| compound | smallest direct gap [eV], experimental |
|---|---|
| AlP | 3.62 |
| CdGa2S4 (I-4, defect chalcopyrite, E parallel c, polarized optical absorption, along c) | 3.25 |
| TlSbS2 (reflectivity, 300 K) | 1.69 |
| RuS2 | 1.85 |
| AlSb (F-43m, zinc blende, 300 K) | 2.3 |
| HgIn2Te4 | 0.94 |
| AlAs (direct Γ minimum, rounded value, 298 K) | 3.0 |
| GaS (hexagonal layered) | 3.1 |